Experimental results

In the laboratory, NaF (solid compared with melt, probably near melting point, for Na-F) shows a bond length of 2.4 Å. According to lab measurements, CoFe2O4 (Fd-3m, spinel, tetrahedral A site, mixed cation occupancy, for (Co,Fe)-O) has a bond length of 1.936 Å. According to lab measurements, CaMgSi2O6 (C2/c, diopside, Mg-O(2) bond, two equal, for Mg-O) has a bond length of 2.05 Å. According to lab measurements, FeCl2(H2O)2 (C2/m, longer Fe-Cl bond, for Fe-Cl) has a bond length of 2.542 Å. In the laboratory, In (for In-In, 298 K) shows a bond length of 3.25 Å. In the laboratory, Te (α, hP3, for Te-Te, 298 K) shows a bond length of 2.834 Å. In the laboratory, NH4H2PO4 (hydrogen-bond donor-acceptor distance, for O-O) shows a bond length of 2.49 Å. According to lab measurements, MnP (Pnma, MnP type, in zigzag chains, for Mn-Mn) has a bond length of 2.695 Å. In the laboratory, CoF2 (for Co-F) shows a bond length of 2.04 Å. In the laboratory, Tc (hexagonal, for Tc-Tc) shows a bond length of 2.74 Å. In the laboratory, K2CS3(H2O) (P21/c, K(2)-O, for K-O) shows a bond length of 2.745 Å. In the laboratory, SrCu2O2 (I41/amd, for Sr-O) shows a bond length of 2.46 Å. According to lab measurements, GaN (P63mc, wurtzite, mean of 4 bonds, for Ga-N) has a bond length of 1.95 Å. In the laboratory, ReI3 (for Re-I) shows a bond length of 2.74 Å. In the laboratory, Ca0.49Mn0.50Mg0.01CO3 (kutnahorite, B site, mixed Ca/Mn occupancy, disordered, for Mn-O) shows a bond length of 2.267 Å. In the laboratory, Rb2UO4 (uranyl bond, for U-O) shows a bond length of 1.91 Å. According to lab measurements, KBr (face-centered cubic alkali halide, for K-Br) has a bond length of 3.29 Å. In the laboratory, RbI (for Rb-I, 298 K) shows a bond length of 3.663 Å. In the laboratory, Br2 (Cmce, orthorhombic, intramolecular distance in the crystal, for Br-Br) shows a bond length of 2.27 Å. In the laboratory, Zr (extrapolated to 0 K, for Zr-Zr, 0 K) shows a bond length of 3.179 Å. According to lab measurements, MnF3 (longest of three Jahn-Teller distorted pairs, for Mn-F) has a bond length of 2.09 Å. In the laboratory, Al2Th (P6/mmm, powder, AlB2 type, for Th-Al) shows a bond length of 3.28 Å. In the laboratory, KMg3(Si3Al)O10F2 (1M mica, mean over O and F, octahedral M1 site, for Mg-O) shows a bond length of 2.063 Å. In the laboratory, CuO (first of two short Cu-O paths, for Cu-O) shows a bond length of 1.96 Å.